Fe was studied experimentally, and its Curie temperature equals 1040 K.
As measured, Eu0.7Gd0.3S is found to have a Curie temperature of 25 K.
As measured, CrCl3 (monolayer) is found to have a Curie temperature of 13 K.
MnSi (P213, B20, first-order transition to helical spin order) was studied experimentally, and its Curie temperature equals 30 K.
As measured, YBaCo2O5.5 (approximate, para-ferromagnetic transition, antiferromagnetic at lower temperature) is found to have a Curie temperature of 300 K.
As measured, Bi2Se3 (film, doped with 5.2% Cr) is found to have a Curie temperature of 20 K.
As measured, Fe2P (at 1 atm) is found to have a Curie temperature of 221 K.
As measured, NiCr2O4 (spinel) is found to have a Curie temperature of 70 K.
As measured, SrFe12O19 (M-type hexaferrite, boron doped; printed as T_N) is found to have a Curie temperature of 729 K.
Cs2CuCl4(H2O)2 was studied experimentally, and its Curie temperature equals 0.75 K.
As measured, MnSi (P213, B20, approximate; onset of long-wave spin-spiral order) is found to have a Curie temperature of 30 K.
La0.7Sr0.3MnO3 (film, 280 A film, compressively strained on (100) LaAlO3) was studied experimentally, and its Curie temperature equals 334 K.
Ba2Zn2Al2.5Fe9.5O22 was studied experimentally, and its Curie temperature equals 370 K.
As measured, UGaCo (P-62m, Fe2P type) is found to have a Curie temperature of 51 K.
CoFe0.8Ga1.2O4 (spinel) was studied experimentally, and its Curie temperature equals 398 K.
As measured, (Tb0.45Dy0.55)0.8Er0.2Co2 (Fd-3m, polycrystal, MgCu2 type) is found to have a Curie temperature of 162 K.
Fe2O3 (ϵ) was studied experimentally, and its Curie temperature equals 484 K.
As measured, Ni (Fm-3m, fcc) is found to have a Curie temperature of 623 K.
As measured, BaFe12O19 (M-type hexaferrite) is found to have a Curie temperature of 730 K.
La2CoMnO6 (double perovskite) was studied experimentally, and its Curie temperature equals 230 K.
As measured, Mn1.00Fe0.84Co0.11P0.51Si0.45B0.04 (on heating, in 1 T, first-order transition) is found to have a Curie temperature of 295 K.
Cr2Te3 (NiAs type with ordered Cr vacancies) was studied experimentally, and its Curie temperature equals 180 K.
Sr2FeMoO6 (double perovskite, approximate) was studied experimentally, and its Curie temperature equals 415 K.
EuFe0.8Ni0.2O2.8F0.2 was studied experimentally, and its Curie temperature equals 645 K.
As measured, Gd26Fe74 (amorphous, film) is found to have a Curie temperature of 480 K.
As measured, Ga0.80Fe1.20O3 is found to have a Curie temperature of 305 K.
As measured, GdTiO3 (perovskite) is found to have a Curie temperature of 36 K.
LiNi0.5Mn1.5O4 (spinel) was studied experimentally, and its Curie temperature equals 130 K.
As measured, Ni50.5Mn30.4Ga19.1 is found to have a Curie temperature of 373 K.
As measured, TmIr2 is found to have a Curie temperature of 1 K.
As measured, URhGa (P-62m, ZrNiAl type) is found to have a Curie temperature of 40 K.
Mn4N (ε) was studied experimentally, and its Curie temperature equals 748 K.